{"formula": "Cr (Im-3m, bcc)", "source": "experimental", "density [g/cm³]": 7.138}
{"formula": "SiO2 (quartz, mineral average)", "source": "experimental", "density [g/cm³]": 2.65}
{"formula": "Fe2O3 (R-3c, hematite, specific gravity of natural mineral)", "source": "experimental", "density [g/cm³]": 5.26}
{"formula": "LiI (Fm-3m, NaCl structure, X-ray density, 298 K)", "source": "experimental", "density [g/cm³]": 4.061}
{"formula": "Rb3Mn2Cl7 (I4/mmm, Sr3Ti2O7 type)", "source": "experimental", "density [g/cm³]": 3.04}
{"formula": "P (amorphous, scarlet, given as specific gravity)", "source": "experimental", "density [g/cm³]": 1.88}
{"formula": "NaCl (Fm-3m, halite, printed as specific gravity)", "source": "experimental", "density [g/cm³]": 2.16}
{"formula": "Al2O3 (polycrystal)", "source": "experimental", "density [g/cm³]": 3.9}
{"formula": "Mg2Si2O6 (Pbca, enstatite)", "source": "experimental", "density [g/cm³]": 3.2}
{"formula": "Te2(SeO4)O3 (Pmn21)", "source": "experimental", "density [g/cm³]": 4.85}
{"formula": "CuIr2S4 (Fd-3m, cuproiridisite)", "source": "experimental", "density [g/cm³]": 7.84}
{"formula": "Ce (P63/mmc, α, hcp)", "source": "experimental", "density [g/cm³]": 6.775}
{"formula": "Sb (from specific gravity)", "source": "experimental", "density [g/cm³]": 6.62}
{"formula": "ZnS (Ag- or Cu-doped scintillator)", "source": "experimental", "density [g/cm³]": 4.1}
{"formula": "CuTeO3(H2O)2 (teineite)", "source": "experimental", "density [g/cm³]": 3.8}
{"formula": "LiClO3 (293 K)", "source": "experimental", "density [g/cm³]": 2.631}